Laboratory data

[experimental] Ta2B (tetragonal): density = 15.18 g/cm³
[experimental] P4O10 (O' (orthorhombic)): density = 2.89 g/cm³
[experimental] NH3OHN5 (solid): density = 1.636 g/cm³
[experimental] ReO2 (Pbcn, orthorhombic, from unit cell): density = 11.61 g/cm³